Laboratory data

Researchers measured Al and found that its electron–phonon coupling constant is 0.4.
Researchers measured LaIrSi3 (McMillan) and found that its electron–phonon coupling constant is 0.41.
When ZrN is measured, the electron–phonon coupling constant is 0.67.
When Be (amorphous, film, amorphous nature disputed, tunnelling) is measured, the electron–phonon coupling constant is 0.5.
Researchers measured HfNbTaTiZr (Im-3m, bcc, McMillan) and found that its electron–phonon coupling constant is 0.77.
Researchers measured V3Ga and found that its electron–phonon coupling constant is 1.1.
When Be (empirical, from tunnelling, Tc and specific heat) is measured, the electron–phonon coupling constant is 0.24.
When Nb3Ge (Pm-3n, A15, tunnelling) is measured, the electron–phonon coupling constant is 1.6.
Researchers measured Cd2Re2O7 (alpha-pyrochlore, McMillan) and found that its electron–phonon coupling constant is 0.42.
When Nb0.203Mo0.282Ru0.336Rh0.076Pd0.103 (hcp) is measured, the electron–phonon coupling constant is 0.66.
Researchers measured Sn (tunnelling) and found that its electron–phonon coupling constant is 0.72.
When Mo6Se8 (Chevrel phase, from Tc with assumed 12 meV phonon energy, McMillan) is measured, the electron–phonon coupling constant is 0.8.
Researchers measured HfMoNbTiZr (bcc, McMillan) and found that its electron–phonon coupling constant is 0.63.
Researchers measured Nb (fully oxidized Al barrier junction, tunnelling) and found that its electron–phonon coupling constant is 1.
When Co (α, hcp, point-contact lambda_pc, weighted by point-contact geometry, not thermodynamic lambda, 3 K) is measured, the electron–phonon coupling constant is 0.39.
When Tl (point-contact (transport-like) lambda, free-electron model) is measured, the electron–phonon coupling constant is 0.78.
When Nb0.21Re0.16Zr0.2Hf0.23Ti0.2 is measured, the electron–phonon coupling constant is 0.69.
When Mo61Ru39 (σ, from McMillan equation with mu* = 0.13, McMillan) is measured, the electron–phonon coupling constant is 0.64.
Researchers measured Ag0.20Zn0.80 and found that its electron–phonon coupling constant is 0.3.
When HfMoNbTiZr (Coulomb pseudopotential 0.13, as-cast, arc-melted, McMillan) is measured, the electron–phonon coupling constant is 0.63.
Researchers measured Zn (empirical, from tunnelling or Tc measurements) and found that its electron–phonon coupling constant is 0.43.
Researchers measured Nb0.2Mo0.8 (bcc, from Tc and Debye temperature, mu* = 0.13 assumed, McMillan) and found that its electron–phonon coupling constant is 0.33.
Researchers measured Nb (approximate) and found that its electron–phonon coupling constant is 1.
When Mo0.7Re0.3 (bcc, from Tc and Debye temperature, mu* = 0.13 assumed, McMillan) is measured, the electron–phonon coupling constant is 0.76.
When NbC0.845 (Fm-3m, B1, disordered; derived from Tc, McMillan) is measured, the electron–phonon coupling constant is 0.52.
Researchers measured Mg0.70Zn0.15Ga0.15 (amorphous) and found that its electron–phonon coupling constant is 0.32.